Measured properties

| compound | density [g/cm³], lab-measured |
|---|---|
| CsMnO4 | 3.507 |
| Na2Fe2(SO4)3 (theoretical (crystallographic) density) | 3.12 |
| K2ZrSi3O9(H2O) (P212121, umbite) | 2.79 |
| PbCl2 (orthorhombic, 298 K) | 5.9 |
| Ba2ZnFe18O30 (U-type hexagonal ferrite) | 5.36 |
| NiTe2 (melonite, specific gravity of mineral) | 7.35 |
| PtP2 (pyrite type, 298 K) | 9.25 |
| Cu(NO3)2(H2O)2.5 (C2/c) | 2.35 |
| SiO2 (quartz, rounded specific gravity of mineral) | 2.7 |
| Pt (film, electrodeposited) | 21.37 |
| Sr2LuSbO6 (cubic) | 6.9 |
| Al4C4Si (hexagonal) | 3.03 |
| Fe (bcc, high purity, 293 K) | 7.865 |
| Ca2SiO4 (α, 1773 K) | 3.07 |
| Ba3BP3O12 (orthorhombic, calculated from X-ray cell) | 4.209 |
| Cs4Sn5S12 (orthorhombic, calculated from X-ray cell) | 3.27 |